AlAs
Band-gap energy: 2.16 eV

AgAlS₂
Band-gap energy: 3.13 eV

Ga0.25Al0.75As
Band-gap energy: 2.0 eV

AgAlTe₂
Band-gap energy: 2.27 eV

AgAlGeSe₄
Band-gap energy: 2.02 eV

Al₂O₃ (sapphire)
Band-gap energy: 9.0 eV